Laboratory data

Zr (β, high-energy term of two-exponential fit, for Nb, 1155 to 2031 K) by measurement -> activation energy of diffusion 238 kJ/mol
W (lattice diffusion, for Th) by measurement -> activation energy of diffusion 501.6 kJ/mol
Co0.597Mn0.206Ni0.195 (polycrystal, for Co, 1333 to 1433 K) by measurement -> activation energy of diffusion 228.2 kJ/mol
Mo (polycrystal, for Re, 1973 to 2373 K) by measurement -> activation energy of diffusion 396.5 kJ/mol
Ag0.94Sn0.06 (for Ag, 893 to 1073 K) by measurement -> activation energy of diffusion 154.9 kJ/mol
MgO (for Be, 1273 to 1973 K) by measurement -> activation energy of diffusion 154.1 kJ/mol
Ni (for Ni, 953 to 1103 K) by measurement -> activation energy of diffusion 291.8 kJ/mol
Ni (Fm-3m, fcc, for C) by measurement -> activation energy of diffusion 146 kJ/mol
UO2 (for Np, 1473 to 1773 K) by measurement -> activation energy of diffusion 456.4 kJ/mol
CaMgSi2O6 (diopside, dry, for O, along c) by measurement -> activation energy of diffusion 457 kJ/mol
Ti (alpha, for Mn, along c, 878 to 1135 K) by measurement -> activation energy of diffusion 161 kJ/mol
Fe (Im-3m, α (bcc), for N) by measurement -> activation energy of diffusion 76.7 kJ/mol
Tl (hcp, for Tl, along c) by measurement -> activation energy of diffusion 95.5 kJ/mol
Ni (for Ni) by measurement -> activation energy of diffusion 279.7 kJ/mol
Ag (bulk (lattice) diffusion, for Ag) by measurement -> activation energy of diffusion 192.5 kJ/mol
Ti (polycrystal, β, first (high-Q) term of two-exponential fit, for Cu, 1233 to 1733 K) by measurement -> activation energy of diffusion 252 kJ/mol
Al2O3 (for O) by measurement -> activation energy of diffusion 615 kJ/mol
Ce (γ, for Ce, 801 to 965 K) by measurement -> activation energy of diffusion 153 kJ/mol
Fe (γ, for Cu) by measurement -> activation energy of diffusion 255 kJ/mol
Al (polycrystal, for Fe, 793 to 930 K) by measurement -> activation energy of diffusion 183.4 kJ/mol
Fe (Im-3m, polycrystal, α, ferromagnetic, for Sn, 973 to 1033 K) by measurement -> activation energy of diffusion 232.4 kJ/mol
Ni51.8Al48.2 (Pm-3m, B2, for Ni, 1050 to 1500 K) by measurement -> activation energy of diffusion 288 kJ/mol
Pu (γ, for Pu, 484 to 564 K) by measurement -> activation energy of diffusion 118.4 kJ/mol
Co (polycrystal, for Co, 896 to 1745 K) by measurement -> activation energy of diffusion 288.5 kJ/mol
U (gamma, for Cu, 1059 to 1312 K) by measurement -> activation energy of diffusion 101 kJ/mol
Sn (for In, in the basal plane, 453 to 494 K) by measurement -> activation energy of diffusion 108 kJ/mol
Fe (fcc, for Fe) by measurement -> activation energy of diffusion 286 kJ/mol
U (polycrystal, γ, for C, 1130 to 1270 K) by measurement -> activation energy of diffusion 123 kJ/mol
Fe (Im-3m, α, paramagnetic, for Zn, 1072 to 1169 K) by measurement -> activation energy of diffusion 262.6 kJ/mol
Fe (Im-3m, α, high-temperature range, not trap-limited, for H) by measurement -> activation energy of diffusion 8 kJ/mol
Zr0.9804Nb0.0196 (for Zr, 1173 to 1473 K) by measurement -> activation energy of diffusion 130 kJ/mol
Al (for He) by measurement -> activation energy of diffusion 152.8 kJ/mol